Experimental results

[measured] Mg3(PO4)2: heat of fusion = 121 kJ/mol
[measured] PuF3 (hexagonal): heat of fusion = 54.39 kJ/mol
[measured] FeSi: heat of fusion = 69 kJ/mol
[measured] Mg2Si: heat of fusion = 85.83 kJ/mol
[measured] Na2CrO4: heat of fusion = 24.44 kJ/mol
[measured] Y: heat of fusion = 11.394 kJ/mol
[measured] Li2WO4: heat of fusion = 28.5 kJ/mol
[measured] FeCl2 (enthalpy term of linear free energy of melting): heat of fusion = 43.01 kJ/mol
[measured] SiO2 (β quartz): heat of fusion = 8.54 kJ/mol
[measured] H2O (ice): heat of fusion = 5.982 kJ/mol
[measured] SiO2: heat of fusion = 8.5 kJ/mol
[measured] As2Te3: heat of fusion = 42.67 kJ/mol